Values from experiment

When As2Se3 is measured, the melting point is 360 °C.

When KLiMoO4 is measured, the melting point is 571 °C.

Researchers measured NiO and found that its melting point is 1960 °C.

Researchers measured Pb2SiO4 (approximate) and found that its melting point is 746 °C.

Researchers measured NH4N(NO2)2 (solid) and found that its melting point is 92 °C.

Researchers measured CrO3 (orthorhombic) and found that its melting point is 198 °C.

When SiO2 (cristobalite, on pre-1927 temperature scale, uncorrected) is measured, the melting point is 1720 °C.

Researchers measured WSi2 (I4/mmm, C11) and found that its melting point is 2160 °C.